Laboratory data

[experimental] CdTe (F-43m, zincblende, 300 K): static permittivity = 10.4
[experimental] AlP (derived from refractive index and phonon frequencies): static permittivity = 9.8
[experimental] PbTiO3 (298 K): static permittivity = 200
[experimental] AgGaS2 (neither constant stress nor constant strain, in the basal plane): static permittivity = 10
[experimental] LiNbO3 (trigonal 3m, clamped, along c): static permittivity = 28
[experimental] RbI (at 5 K or lower, 5 K): static permittivity = 4.55
[experimental] SiO2 (amorphous, quartz glass): static permittivity = 3.8
[experimental] BN (ceramic, hot-pressed, approximate): static permittivity = 4
[experimental] Y2Ba0.7Sr0.3CuO5 (ceramic, microwave frequency): static permittivity = 12.9
[experimental] Al2O3 (amorphous, film, approximate): static permittivity = 10
[experimental] Ba0.3Sr0.2La0.5Mg0.25Ti0.75O3 (ceramic, at microwave frequency, solid solution 0.5Ba0.6Sr0.4TiO3-0.5La(Mg0.5Ti0.5)O3): static permittivity = 55
[experimental] Zn0.3Co0.7TiO3 (ceramic, microwave frequency): static permittivity = 22
[experimental] ZrO2 (approximate, 298 K): static permittivity = 18
[experimental] MgO (cubic): static permittivity = 10
[experimental] PbZr0.525Ti0.472Fe0.003O3 (ceramic): static permittivity = 820
[experimental] K2CO3 (at 100 MHz, 288 K): static permittivity = 5.6